Laboratory data

formula, source, formation enthalpy [kJ/mol]
AgNO3 (298 K), experimental, -124.3
"CsCl (Pm-3m, CsCl type)", experimental, -443
"W2C (P-3m1, 298 K)", experimental, -26.4
PaBr5 (298 K), experimental, -862
"FeAsO4(H2O)3.5 (kaňkite, 298 K)", experimental, -1940.2
"ThC (cubic, 298 K)", experimental, -126.4
SbCl3, experimental, -377
Li2SeO4 (298.15 K), experimental, -1127.7
FeO1.05 (298 K), experimental, -278.84
"HfO2 (monoclinic, 298 K)", experimental, -1144.7
MoO2Br2, experimental, -636
Cr7C3 (298 K), experimental, -160.7
Ca3N2 (298 K), experimental, -436
"MnTe2 (cubic, 298 K)", experimental, -123.4
SnCl2(H2O)2 (298 K), experimental, -921
"As2Se3 (rhomb, 298 K)", experimental, -102.5